Measured properties

## Nb3Si (Pm-3n, A15, made by megabar implosion, very little A15 phase present)
Lab-measured results
superconducting temperature: 19 K

## YBa2(Cu0.975Ni0.0125Zn0.0125)3O7
Lab-measured results
superconducting temperature: 69 K

## HoBa2Cu3O7 (ceramic, intragrain, after annealing in 250 bar oxygen, oxygen content 7-delta)
Lab-measured results
superconducting temperature: 92.9 K

## CdHg
Lab-measured results
superconducting temperature: 2.15 K